{"formula": "Ge", "source": "experimental", "cohesive energy [eV per atom]": 3.86}
{"formula": "KF", "source": "experimental", "cohesive energy [eV per atom]": 3.81}